Measured properties

When Ti0.968Nb0.032O2 (I41/amd, film, anatase, 300 nm polycrystalline sputtered film, through-thickness, electrical conductivity below 3 S/m) is measured, the thermal conductivity is 4 W/(m K).

Researchers measured Al2O3 (298 K) and found that its thermal conductivity is 36 W/(m K).

Researchers measured Ti (commercially pure, grade 2, 1073 K) and found that its thermal conductivity is 22 W/(m K).

When Cu (273 to 373 K) is measured, the thermal conductivity is 393 W/(m K).